Experimental results

Task: give the experimental result for Al2SiO5 (kyanite, tetrahedron mean, site Si2, for Si-O).
Answer: bond length 1.6 Å

Task: give the experimental result for La0.975Ce0.025Sr2AlO5 (I4/mcm, shortest La-O(2) distance; La site shared with Sr, for La-O).
Answer: bond length 2.4 Å

Task: give the experimental result for ZnCr2S4 (Fd-3m, spinel, for Zn-S).
Answer: bond length 2.3 Å

Task: give the experimental result for MoOCl3 (monoclinic, terminal oxygen, for Mo-O).
Answer: bond length 1.6 Å

Q: What bond length has been measured for NaBSi3O8 (reedmergnerite, mean over T2O tetrahedron, for Si-O)?
A: 1.6 Å.

Task: give the experimental result for MgAl3BSiO9 (Pnma, grandidierite, mean over SiO4 tetrahedron, for Si-O, 873 K).
Answer: bond length 1.6 Å

Task: give the experimental result for TlCl (Pm-3m, CsCl structure, for Tl-Cl).
Answer: bond length 3.3 Å

Q: What bond length has been measured for Cs2MnF5(H2O) (bridging F, long bond, for Mn-F)?
A: 2.1 Å.

Q: What bond length has been measured for MgS (for Mg-S)?
A: 2.6 Å.

Q: What bond length has been measured for Ag3NSeO3 (R3c, α, for Se-O)?
A: 1.6 Å.